(NH4)(UO2)F(SeO4)(H2O) by measurement -> unit cell a = 8.45 Å, b = 13.483 Å, c = 13.569 Å
ZrMoFe (P63/mmc, polycrystal, C14 Laves) by measurement -> unit cell a = 5.13 Å